Reported measurements

formula, source, magnetic order
NiMn (ordered compound), lab-measured, antiferromagnetic
"CoCl2 (metamagnetic, ferromagnetic in strong fields)", lab-measured, antiferromagnetic